Experimental results

Researchers measured NaCrS2 (R-3m, F5_1) and found that its unit cell is a = 3.554 Å, c = 19.52 Å. Researchers measured NaHoF4 (P-6, hexagonal) and found that its unit cell is a = 5.991 Å, c = 3.528 Å. When LaCrO3 (orthorhombic perovskite) is measured, the unit cell is a = 5.516 Å, b = 5.479 Å, c = 7.762 Å. When Tl2Ba2CaCu2O8 (I4/mmm, Tl-2212, tetragonal) is measured, the unit cell is a = 3.85 Å, c = 29.55 Å. When Ge3N4 (α) is measured, the unit cell is a = 8.202 Å, c = 5.941 Å. Researchers measured Np3As4 (I-43d, Th3P4 type) and found that its unit cell is a = 8.516 Å. Researchers measured Y(Ru0.5Rh0.5)4B4 (I41/acd, 293 K) and found that its unit cell is a = 7.459 Å, c = 14.941 Å. Researchers measured YB6 (Pm-3m, D2_1 (CaB6 type)) and found that its unit cell is a = 4.07 Å.